Laboratory data

composition, source, melting point [K]
"HfC0.94 (Fm-3m, B1 (NaCl))", lab-measured, 4200
"CeO2 (Fm-3m, fluorite)", lab-measured, 2750
MoCl5 (monoclinic), lab-measured, 467
AlFe3, lab-measured, 1720
PbMoO4 (scheelite), lab-measured, 1330
Cu (temperature on IPTS-68 scale), lab-measured, 1360
RbBr, lab-measured, 965
Ti2O3, lab-measured, 2130
Ho, lab-measured, 1750
PtTe, lab-measured, 1200
H2PtCl6(H2O)6, lab-measured, 333
Os, lab-measured, 3330